[experimental] Bi12TiO20 (at 514 nm, sillenite, r41 (printed as r231), 298 K): Pockels coefficient = 5.75 pm/V
[experimental] KH2PO4 (at 656 nm, r41, unclamped): Pockels coefficient = 8.6 pm/V
[experimental] KH2PO4 (at 546 nm, tetragonal (-42m), r63): Pockels coefficient = 10.3 pm/V
[experimental] Ba2NaNb5O15 (effective r_c = (n3/n1)^3 r33 - r13, unclamped): Pockels coefficient = 36 pm/V
[experimental] Pb0.93La0.07(Zr0.62Ti0.38)0.9825O3 (ceramic, perovskite, linear coefficient): Pockels coefficient = 443 pm/V
[experimental] GaAs (r41, derived from Raman data): Pockels coefficient = 1.5 pm/V
[experimental] NH4H2AsO4 (tetragonal (-42m), r63): Pockels coefficient = 9.2 pm/V
[experimental] NaBrO3 (at 633 nm, r63 (= r41), adiabatic, about 10 kHz): Pockels coefficient = 0.57 pm/V